Reported measurements

Researchers measured CoSi and found that its unit cell is a = 4.444 Å.
Researchers measured TiFe2 (P63/mmc, C14) and found that its unit cell is a = 4.785 Å, c = 7.799 Å.
When Na0.4Y0.6F2.2 (cubic, fluorite type, doped with about 1 mol% Nd, 298 K) is measured, the unit cell is a = 5.52 Å.
When Cr3Ru (Pm-3n, A15) is measured, the unit cell is a = 4.683 Å.
When Na4Ca2Mg3Al8(SO4)10(SiO4)2(OH)10(H2O)40 (chessexite) is measured, the unit cell is a = 13.7 Å, b = 27.96 Å, c = 9.99 Å.
Researchers measured Lu (P63/mmc, hcp, 298 K) and found that its unit cell is a = 3.5 Å, c = 5.56 Å.
When FeBO3 (R-3c, powder, calcite type, 298 K) is measured, the unit cell is a = 4.628 Å, c = 14.488 Å.
When Ca4Nb6Si5O24(OH)10(H2O)5 (mongolite, tetragonal) is measured, the unit cell is a = 7 Å, c = 29.01 Å.
Researchers measured InCl2 (orthorhombic) and found that its unit cell is a = 6.864 Å, b = 9.659 Å, c = 10.561 Å.
Researchers measured AgCuSe (eucairite, orthorhombic (pseudotetragonal), 298 K) and found that its unit cell is a = 4.105 Å, b = 20.35 Å, c = 6.31 Å.
Researchers measured Cu3P (DO21) and found that its unit cell is a = 6.99 Å, c = 7.13 Å.
When TbMo2Al4 (I4/mmm, YbMo2Al4 type) is measured, the unit cell is a = 6.759 Å, c = 5.319 Å.
Researchers measured Mg2Al9O7(SiO4)4(OH) and found that its unit cell is a = 7.887 Å, b = 16.552 Å, c = 5.635 Å.
When BaNiO3 (P63/mmc, 2H-BaNiO3 type) is measured, the unit cell is a = 5.629 Å, c = 4.811 Å.
When H2O (ice, 273.15 K) is measured, the unit cell is a = 4.513 Å.
When Na6CaAl6Si6O24(CO3)(H2O)2 (P63, cancrinite) is measured, the unit cell is a = 12.75 Å, c = 5.14 Å.